{"formula": "Ti2AlC0.5N0.5 (polycrystal, hexagonal)", "source": "lab-measured", "unit cell": "a = 3.021 Å"}
{"formula": "KIn5S8 (B2/m setting, unique axis c, gamma = 103.27 deg)", "source": "lab-measured", "unit cell": "a = 19.05 Å, b = 9.21 Å, c = 3.85 Å"}
{"formula": "Ni3Ti (eta, hexagonal)", "source": "lab-measured", "unit cell": "a = 5.106 Å, c = 8.307 Å"}
{"formula": "Eu1.89Ce0.11CuO4 (I4/mmm, powder, T' tetragonal, Ar-annealed, oxygen content nominal)", "source": "lab-measured", "unit cell": "a = 3.899 Å, c = 11.843 Å"}
{"formula": "MgB2 (hexagonal)", "source": "lab-measured", "unit cell": "a = 3.086 Å, c = 3.524 Å"}
{"formula": "Ni10P3Sn5 (T3, Ni10P3Sn5 type, triclinic)", "source": "lab-measured", "unit cell": "a = 6.477 Å"}
{"formula": "Zn3(PO4)2(H2O)4 (hopeite)", "source": "lab-measured", "unit cell": "a = 10.64 Å, b = 18.32 Å, c = 5.03 Å"}
{"formula": "Cu5FeS4 (bornite, low-temperature tetragonal)", "source": "lab-measured", "unit cell": "c = 21.88 Å"}
{"formula": "Mg0.75Fe1.1Mn0.15SiO4 (olivine, 1173 K)", "source": "lab-measured", "unit cell": "a = 4.798 Å, b = 10.387 Å, c = 6.055 Å"}
{"formula": "Cr2AlC", "source": "lab-measured", "unit cell": "a = 2.86 Å, c = 12.8 Å"}
{"formula": "Y2Si2O7 (yttrialite β)", "source": "lab-measured", "unit cell": "a = 6.845 Å, c = 4.687 Å"}
{"formula": "V3O5 (low-temperature phase, just below the structural transition, 428 K)", "source": "lab-measured", "unit cell": "a = 9.87 Å, b = 5.052 Å, c = 7.012 Å"}
{"formula": "Ca3Zn3(TeO6)2 (yafsoanite)", "source": "lab-measured", "unit cell": "a = 12.632 Å"}
{"formula": "CsPdFeF6 (Fd-3m, RbNiCrF6 type)", "source": "lab-measured", "unit cell": "a = 10.64 Å"}
{"formula": "Pr (hexagonal close-packed)", "source": "lab-measured", "unit cell": "a = 3.672 Å, c = 11.835 Å"}
{"formula": "Pu (I4/mmm, δ', 738 K)", "source": "lab-measured", "unit cell": "a = 3.327 Å, c = 4.482 Å"}